Values from experiment

formula & method & defect level below the conduction band [eV] \\
\hline
Si (donor (+/0), for bond-centred muonium) & experiment & 0.2 \\